{"formula": "Fe2TiO5 (Cmcm, pseudobrookite, for Ti-O)", "source": "experimental", "bond length [Å]": 1.93}